Values from experiment

## LiNbO3 (film, liquid phase epitaxy film on LiTaO3, wavelength not clearly stated)
Experimental results
refractive index: 2.288

## Cu(UO2)2(PO4)2(H2O)12 (at 589 nm, middle principal value)
Experimental results
refractive index: 1.592

## PbSeO3 (at 589 nm, molybdomenite, greatest principal value)
Experimental results
refractive index: 2.14

## KB5O8(H2O)4 (at 765 nm, along c, 298 K)
Experimental results
refractive index: 1.4171

## Ca3Al2Si3O12 (at 589 nm, grossularite garnet)
Experimental results
refractive index: 1.735

## Ca3Cr2Si3O12 (at 589 nm, uvarovite garnet)
Experimental results
refractive index: 1.87

## MgAl2O4 (Fd-3m, at 589 nm, spinel)
Experimental results
refractive index: 1.71

## BaZnF4 (at 530 nm, least principal value)
Experimental results
refractive index: 1.499

## ZnO (at 589 nm, zincite)
Experimental results
refractive index: 2.013

## LaF3 (film, at 2500 nm, indicative, varies with preparation)
Experimental results
refractive index: 1.576

## Ca2Fe(PO4)2(H2O)4 (at 589 nm, anapaite, least principal value)
Experimental results
refractive index: 1.602

## LiF (at 250 nm)
Experimental results
refractive index: 1.4188